As measured, ThN (Fm-3m, rock salt) is found to have a Vickers or Knoop hardness of 5.88 GPa. Mo2C (P63/mmc, β, Fe2N type) was studied experimentally, and its Vickers or Knoop hardness equals 14.7 GPa.